Measured properties

- LiH (Fm-3m, NaCl type): formation enthalpy (measured) -22 kcal/mol
- Al2O3 (298 K): formation enthalpy (measured) -398 kcal/mol
- Mg3Sb2: formation enthalpy (measured) -68 kcal/mol
- PbSe (clausthalite): formation enthalpy (measured) -25 kcal/mol
- AlF3 (298 K): formation enthalpy (measured) -356 kcal/mol
- SnO (298 K): formation enthalpy (measured) -70 kcal/mol
- LiBr (298 K): formation enthalpy (measured) -84 kcal/mol
- Co(OH)2 (298 K): formation enthalpy (measured) -132 kcal/mol